Experimental results

Q: What magnetic order has been measured for Fe2O3 (γ, maghemite, spinel)?
A: ferrimagnetic.

Task: give the experimental result for ErRh4B4 (in the basal plane).
Answer: magnetic order ferromagnetic

Q: What magnetic order has been measured for FeCl2 (metamagnet)?
A: antiferromagnetic.

Q: What magnetic order has been measured for Bi2NiMnO6 (double perovskite, rock salt B-site order)?
A: ferromagnetic.

Task: give the experimental result for CaMn2O4 (marokite).
Answer: magnetic order antiferromagnetic

Q: What magnetic order has been measured for YbRh2Si2 (I4/mmm, ThCr2Si2 type, weak antiferromagnetism)?
A: antiferromagnetic.

Task: give the experimental result for CaCu3Ti4O12 (A-site-ordered quadruple perovskite, G-type).
Answer: magnetic order antiferromagnetic

Task: give the experimental result for Tb0.9Ho0.1 (helical between 195 and 221 K).
Answer: magnetic order ferromagnetic

Task: give the experimental result for GdCo5 (hexagonal).
Answer: magnetic order ferrimagnetic

Task: give the experimental result for LiUN2 (R-3m, α-NaFeO2 type).
Answer: magnetic order antiferromagnetic

Task: give the experimental result for RbMnF4 (canted).
Answer: magnetic order antiferromagnetic

Q: What magnetic order has been measured for Pr0.65Sr0.15Ca0.2MnO3 (Pnma, polycrystal, orthorhombic perovskite)?
A: ferromagnetic.

Q: What magnetic order has been measured for La0.95Ca0.05MnO3 (below 35 kOe, possibly canted)?
A: antiferromagnetic.

Task: give the experimental result for LaFeO3 (G-type).
Answer: magnetic order antiferromagnetic

Task: give the experimental result for Fe2O3 (alpha, haematite).
Answer: magnetic order antiferromagnetic

Task: give the experimental result for UNi2 (very weak ferromagnet).
Answer: magnetic order ferromagnetic

Q: What magnetic order has been measured for UNP?
A: antiferromagnetic.

Q: What magnetic order has been measured for FeF2 (P42/mnm, rutile, spins along c axis)?
A: antiferromagnetic.

Q: What magnetic order has been measured for NdMn6Ge6?
A: ferromagnetic.

Q: What magnetic order has been measured for Fe80P16B1C3 (amorphous)?
A: ferromagnetic.

Task: give the experimental result for Ba1.2Mn8O16 (hollandite, small ferromagnetic component below TN).
Answer: magnetic order antiferromagnetic

Task: give the experimental result for Dy (low-temperature phase).
Answer: magnetic order ferromagnetic

Q: What magnetic order has been measured for Lu2Ni17?
A: ferromagnetic.

Q: What magnetic order has been measured for IrMn3 (non-collinear)?
A: antiferromagnetic.

Q: What magnetic order has been measured for Cs0.5Rb0.5CoF3 (6H hexagonal perovskite)?
A: ferrimagnetic.

Task: give the experimental result for Ni3Mn (atomically ordered superlattice state).
Answer: magnetic order ferromagnetic

Q: What magnetic order has been measured for Co?
A: ferromagnetic.

Q: What magnetic order has been measured for CeSb (zero-field low-temperature phase, (++--) stacking of (001) planes)?
A: antiferromagnetic.

Task: give the experimental result for Fe0.512Ni0.488 (50 wt% Ni).
Answer: magnetic order ferromagnetic

Task: give the experimental result for EuS.
Answer: magnetic order ferromagnetic

Q: What magnetic order has been measured for Er (low-temperature phase)?
A: ferromagnetic.

Task: give the experimental result for Tb5Si3Ge.
Answer: magnetic order ferromagnetic